Measured properties

C (P63/mmc, lonsdaleite, calculated from cell) by measurement -> density 3.51 g/cm³
Pt3O4 (cubic) by measurement -> density 12.3 g/cm³
Al6Si2O13 (mullite, whisker) by measurement -> density 3.16 g/cm³
Ir by measurement -> density 22.66 g/cm³
Ca3Al2O6(H2O)6 (293 K) by measurement -> density 2.52 g/cm³
K2U6O19(H2O)11 (Pnnm, compreignacite, measured specific gravity) by measurement -> density 5.03 g/cm³
GdSi2 by measurement -> density 6.4 g/cm³
Mg2Al4Si5O18 (ceramic, cordierite) by measurement -> density 2.53 g/cm³
UN (cubic, theoretical (full) density) by measurement -> density 14.32 g/cm³
VSi2 by measurement -> density 4.7 g/cm³
Th2Al by measurement -> density 9.67 g/cm³
Pt0.664Rh0.239Ru0.097 (298 K) by measurement -> density 18.6 g/cm³
YbB4 by measurement -> density 7.22 g/cm³
AlN by measurement -> density 3.27 g/cm³
FeTiO3 (R-3, ilmenite, full crystal density) by measurement -> density 4.819 g/cm³
Sn3(OH)2OSO4 (orthorhombic, calculated from measured unit cell) by measurement -> density 4.18 g/cm³
P (red, 293 K) by measurement -> density 2.34 g/cm³
SiO2 (film, hexagonal tridymite, polycrystalline thermal oxide, X-ray density) by measurement -> density 2.26 g/cm³
Cu (673 K) by measurement -> density 8.77 g/cm³
Fe3GeTe2 (hexagonal, calculated from X-ray cell) by measurement -> density 7.3 g/cm³
SmMgF4 (Cmcm, powder, X-ray density) by measurement -> density 5.13 g/cm³
FeSO4(H2O)7 (melanterite, specific gravity) by measurement -> density 1.898 g/cm³
PbSe (Fm-3m, NaCl type, X-ray density from lattice constant) by measurement -> density 8.273 g/cm³
MgO(Al2O3)3.5 (Fd-3m, spinel, given as specific gravity) by measurement -> density 3.61 g/cm³
VN by measurement -> density 5.97 g/cm³
PuSi (Pnma, FeB type) by measurement -> density 10.15 g/cm³
Cr3C2 by measurement -> density 6.74 g/cm³
As2S3 (orpiment) by measurement -> density 3.459 g/cm³
RbSr2I5 (2.5% Eu-doped) by measurement -> density 4.55 g/cm³
KZnBr3(H2O)2 (P212121, β, directly measured density) by measurement -> density 3 g/cm³
BaSO4 (Pnma, barite, 299 K) by measurement -> density 4.48 g/cm³
CaFe3Si2O8(OH) (ilvaite) by measurement -> density 4.064 g/cm³